| formula | Curie temperature [K], measured |
|---|---|
| PuFe2 (Fd-3m, cubic Laves phase (MgCu2 type)) | 564 |
| Fe0.9Zn0.1V2O4 (polycrystal, spinel, approximate, in 0.01 T) | 100 |
| Gd0.75Tb0.20Nd0.05 | 267 |
| ErRh4B4 (on cooling, reentrant from superconducting state) | 0.9 |
| La0.6Sr0.4MnO3 (powder, rhombohedral, approximate, unmilled solid-state powder, 500 Oe) | 370 |
| La0.67Dy0.03Ca0.3MnO3 | 240 |
| Au2MnZn (B2) | 253 |
| LaFe11.6Si1.4H1.6 (first-order transition, zero field, on heating) | 329 |
| Sm5Co19B6 | 475 |
| Pd0.97Fe0.03 | 114 |
| Co0.5Zn0.5Fe2O4 (ceramic) | 543 |
| Ga0.92Mn0.08As (cubic) | 170 |
| Fe2O3 (powder, γ) | 870 |
| TmPt2Al3 (polycrystal, YPt2Al3 type) | 4.7 |
| Pd0.9Ni0.1 (approximate value) | 100 |
| PuAs | 125 |